Values from experiment

formula, source, thermal conductivity [W/(m K)]
"Hg (solid, along c, 197 K)", experimental, 34.1